Laboratory data

Si (shock-induced, along [111]) | experimental | transition pressure 112 kbar